Measured properties

- Si (level H81, slow-diffusing, for Hf): defect level above the valence band (experimental) 0.15 eV
- Si (acceptor, for B): defect level above the valence band (experimental) 0.045 eV